{"formula": "Nb (Im-3m, polycrystal, bcc, commercial purity, 1143 K)", "source": "experimental", "Young's modulus [GPa]": 93.8}
{"formula": "Al (approximate)", "source": "experimental", "Young's modulus [GPa]": 75.5}
{"formula": "Al2O3 (approximate)", "source": "experimental", "Young's modulus [GPa]": 410}
{"formula": "Fe (α bcc)", "source": "experimental", "Young's modulus [GPa]": 206}
{"formula": "NaCl (298 K)", "source": "experimental", "Young's modulus [GPa]": 36}
{"formula": "Mo (Im-3m, bcc, approximate, commercially pure metal, 1366 K)", "source": "experimental", "Young's modulus [GPa]": 276}
{"formula": "Mo (fiber)", "source": "experimental", "Young's modulus [GPa]": 359}
{"formula": "Mg80Y10Cu10 (amorphous, rapidly quenched ribbon)", "source": "experimental", "Young's modulus [GPa]": 46}